formula	work function (measured) [eV]
Cd (P63/mmc, hcp (A3))	4.04
Ge (film, deposited at 77 K, annealed at 293 K)	5.04